## (NH4)2Mg(SO4)2(H2O)6 (P21/c, at 589 nm, boussingaultite, natural crystals, least principal value)
Experimental results
refractive index: 1.47